Reported measurements

## EuSe (NNSS spin structure, for Eu)
Experimental results
hyperfine field: 29.35 T

## Fe (film, α, 500 nm 57Fe layer on zirconium alloy, before irradiation, for Fe)
Experimental results
hyperfine field: 33.1 T

## Fe3Si (site A, component in multiphase sample, possibly amorphous, for Fe)
Experimental results
hyperfine field: 19.1 T

## CaFeO3 (perovskite, site II, Fe(4+δ)+, charge disproportionated, for Fe, 4 K)
Experimental results
hyperfine field: 27.9 T

## BaFe11MnO19 (powder, hexaferrite, 12k site, component 2, for Fe, 300 K)
Experimental results
hyperfine field: 39.5 T

## GdNi2 (dilute 111Cd probe, first of two non-cubic sites, sample with vacancies, for Cd)
Experimental results
hyperfine field: 7.95 T

## CeCo3.6Fe0.4B (6i site, second of two environments, for Co, 4.2 K)
Experimental results
hyperfine field: 1.2 T

## YBa2Cu3O7 (saturation; dilute Fe dopant, site C (chain), oxygen content 7-δ, for Fe)
Experimental results
hyperfine field: 24.3 T

## Gd2Fe14B (4g site, for Gd, 100 K)
Experimental results
hyperfine field: 27.6 T

## Fe2O3 (γ (spinel), A site, for Fe, 298 K)
Experimental results
hyperfine field: 48.8 T

## MnBi (LTP (low-temperature phase), NiAs type, for Bi)
Experimental results
hyperfine field: 180 T

## Sm3Fe24Cr5 (average over Fe sites, for Fe, 4.2 K)
Experimental results
hyperfine field: 20 T

## Tb3Fe27Cr2 (polycrystal, site group 2 (Fe5, Fe10), for Fe, 4.2 K)
Experimental results
hyperfine field: 30.4 T

## Fe2O3 (γ, Fe3+, for Fe, 85 K)
Experimental results
hyperfine field: 51.5 T

## HgCr2Se4 (Fd-3m, spinel, C (anion) site, for Se, 4.2 K)
Experimental results
hyperfine field: 9.17 T

## Fe2O3 (γ, one of two Fe sites, higher isomer shift, for Fe, 300 K)
Experimental results
hyperfine field: 49.9 T